Values from experiment

As measured, LiF is found to have a melting point of 846 °C. MoO3 was studied experimentally, and its melting point equals 800 °C. Tl4HgI6 was studied experimentally, and its melting point equals 396 °C. Cr2O3 was studied experimentally, and its melting point equals 2279 °C. As measured, Mg(PO3)2 is found to have a melting point of 1160 °C. NaGa(PO3)4 (incongruent) was studied experimentally, and its melting point equals 700 °C. KDy3Cl10 was studied experimentally, and its melting point equals 600 °C. CdCr2Te4 (congruent) was studied experimentally, and its melting point equals 985 °C. As measured, KAlSiO4 (kaliophilite) is found to have a melting point of 1750 °C. Cr2O3 (eskolaite) was studied experimentally, and its melting point equals 2330 °C. As measured, Li2O is found to have a melting point of 1430 °C. As measured, Fe2O3 (hematite) is found to have a melting point of 1562 °C. As measured, Rb3BeF5 is found to have a melting point of 740 °C. As measured, Li3Na3(AlF6)2 is found to have a melting point of 710 °C. As measured, Al2O3 (ruby) is found to have a melting point of 2040 °C. As measured, TiAl3 is found to have a melting point of 1400 °C.